Laboratory data

[measured] Mg2SiO4 (ceramic, forsterite, 293 K): linear thermal expansion coefficient = 9 10⁻⁶/K
[measured] LiI: linear thermal expansion coefficient = 59 10⁻⁶/K
[measured] Al (273 to 373 K): linear thermal expansion coefficient = 24.28 10⁻⁶/K
[measured] Ta (Im-3m, bcc, 298 to 773 K): linear thermal expansion coefficient = 6.53 10⁻⁶/K
[measured] NdBa0.5Sr0.5Co1.8Cu0.2O5.42 (P4/mmm, ceramic, tetragonal double perovskite, mean, in air, 308 to 473 K): linear thermal expansion coefficient = 14.79 10⁻⁶/K
[measured] KAlSi3O8 (orthoclase, tensor component alpha11, Cartesian axes, b unique, along x1, 298 K): linear thermal expansion coefficient = 18.5 10⁻⁶/K
[measured] Ag (linear term of fitted expansion polynomial, at 0 C, 273 K): linear thermal expansion coefficient = 19.494 10⁻⁶/K
[measured] Cu3Sn (Cmcm, orthorhombic, 298 to 333 K): linear thermal expansion coefficient = 18.2 10⁻⁶/K
[measured] Si3N4 (ceramic, hot-pressed, typical value): linear thermal expansion coefficient = 2.6 10⁻⁶/K
[measured] Pu (γ, orthorhombic, high-temperature phase, true measurement temperature unclear): linear thermal expansion coefficient = 34.7 10⁻⁶/K
[measured] ZrW1.5Mo0.5O8 (ceramic, sintered at 1080C for 6h, 303 to 873 K): linear thermal expansion coefficient = -7.13 10⁻⁶/K
[measured] Cr (293 K): linear thermal expansion coefficient = 5 10⁻⁶/K